Values from experiment

NaAlSi3O8 (albite, synthetic, grown at 352 C for 1 day) by measurement -> unit cell a = 8.142 Å, b = 12.808 Å, c = 7.153 Å